Values from experiment

[lab-measured] NaFe3B3Al6Si6O27(OH)3F (schorl (tourmaline)): elastic constant C11 = 306 GPa
[lab-measured] Be (P63/mmc, hcp, 298 K): elastic constant C11 = 292 GPa
[lab-measured] Ni (Fm-3m, fcc, 298 K): elastic constant C11 = 246 GPa
[lab-measured] InAs: elastic constant C11 = 82 GPa
[lab-measured] ThO2 (fluorite, 298 K): elastic constant C11 = 367 GPa
[lab-measured] ZnSe (300 K): elastic constant C11 = 80 GPa
[lab-measured] LiIn (293 K): elastic constant C11 = 56 GPa
[lab-measured] NH4H2PO4 (tetragonal): elastic constant C11 = 68 GPa
[lab-measured] CaCO3 (R-3c, calcite, 298 K): elastic constant C11 = 144 GPa
[lab-measured] CdTe (cubic): elastic constant C11 = 54 GPa
[lab-measured] Be (hexagonal, adiabatic, 300 K): elastic constant C11 = 292 GPa
[lab-measured] Pb (extrapolated to 0 K, 0 K): elastic constant C11 = 56 GPa
[lab-measured] Zr (hexagonal, 298 K): elastic constant C11 = 144 GPa
[lab-measured] Bi2Sr2CaCu2O8 (error above 10%, 298 K): elastic constant C11 = 125 GPa
[lab-measured] C (Fd-3m, diamond, adiabatic): elastic constant C11 = 1100 GPa
[lab-measured] Pb: elastic constant C11 = 50 GPa
[lab-measured] ZnS (F-43m, cubic ZnS structure): elastic constant C11 = 104 GPa
[lab-measured] Ru (P63/mmc, hcp, 573 K): elastic constant C11 = 545 GPa
[lab-measured] Zn (295 K): elastic constant C11 = 164 GPa
[lab-measured] Co2SiO4 (400 K): elastic constant C11 = 304 GPa
[lab-measured] KBr (373 K): elastic constant C11 = 32 GPa
[lab-measured] Mg0.84Fe0.16SiO3 (orthorhombic (bronzite)): elastic constant C11 = 230 GPa
[lab-measured] Fe (Im-3m, α, isothermal, 293 K): elastic constant C11 = 237 GPa
[lab-measured] Al2O3 (R-3c, sapphire): elastic constant C11 = 494 GPa